Experiment gives Pb (Fm-3m, fcc, 600.5 K) an elastic constant C12 of 37.6 GPa.
Experiments find that LiBr (Fm-3m, B1, adiabatic, 298 K) has an elastic constant C12 of 19.07 GPa.
Experiment gives KCl (Fm-3m, rocksalt) an elastic constant C12 of 7.25 GPa.
Experiments find that MgSiO3 (enstatite, orthorhombic, adiabatic, 298 K) has an elastic constant C12 of 72 GPa.
Experiments find that Li2SO4(H2O) (monoclinic, 298 K) has an elastic constant C12 of 17.15 GPa.
Experiments find that Pb (298 K) has an elastic constant C12 of 40.3 GPa.
Experiments find that MgAl7O11.5 (Fd-3m, spinel, 298 K) has an elastic constant C12 of 153.7 GPa.
Experiment gives RbBr (220 K) an elastic constant C12 of 4.71 GPa.
Experiment gives CdS (hexagonal (6mm)) an elastic constant C12 of 52.1 GPa.
Experiment gives KCl (298 K) an elastic constant C12 of 7.06 GPa.
Experiment gives Cu (cubic, 298 K) an elastic constant C12 of 122.1 GPa.
Experiment gives KCl an elastic constant C12 of 7.5 GPa.
Experiment gives Fe (α) an elastic constant C12 of 124 GPa.
Experiments find that Cd (300 K) has an elastic constant C12 of 39.72 GPa.
Experiment gives Au0.9028Ni0.0972 (Fm-3m, A1, adiabatic, 298 K) an elastic constant C12 of 160.9 GPa.
Experiments find that CoO (cubic, 298 K) has an elastic constant C12 of 145 GPa.
Experiment gives Ta (298 K) an elastic constant C12 of 154.46 GPa.
Experiments find that AlN has an elastic constant C12 of 140 GPa.
Experiment gives ZnS (P63mc, wurtzite) an elastic constant C12 of 66.3 GPa.
Experiments find that KI (295 K) has an elastic constant C12 of 4.5 GPa.
Experiments find that KCl (150 K) has an elastic constant C12 of 6.22 GPa.
Experiment gives CaF2 (fluorspar, 298 K) an elastic constant C12 of 44.8 GPa.
Experiments find that Mg (P63/mmc, hcp, 300 K) has an elastic constant C12 of 25.61 GPa.
Experiments find that Ho (P63/mmc, hcp) has an elastic constant C12 of 25.6 GPa.
Experiments find that LiIO3 (α, hexagonal, 293 K) has an elastic constant C12 of 39 GPa.
Experiments find that ZnS (300 K) has an elastic constant C12 of 66.6 GPa.
Experiment gives BeO (P63mc, bromellite) an elastic constant C12 of 127 GPa.
Experiments find that Mg1.826Fe0.162SiO4 (olivine, 298 K) has an elastic constant C12 of 71.5 GPa.
Experiment gives KAlSi3O8 (monoclinic, monoclinic, unique axis along z) an elastic constant C12 of 26 GPa.
Experiments find that Be has an elastic constant C12 of 24 GPa.
Experiments find that NaCl (298 K) has an elastic constant C12 of 11.7 GPa.
Experiments find that AgI (α (bcc), 613 K) has an elastic constant C12 of 12.9 GPa.